BaS (at 589 nm, 298 K) by measurement -> refractive index 2.155